Laboratory data

In the laboratory, S (α) shows an elastic constant C44 of 8.27 GPa.
In the laboratory, Ge (diamond) shows an elastic constant C44 of 67 GPa.
According to lab measurements, NaCl (Fm-3m, rock salt) has an elastic constant C44 of 12.94 GPa.
In the laboratory, W (Im-3m, bcc, 298 K) shows an elastic constant C44 of 160.6 GPa.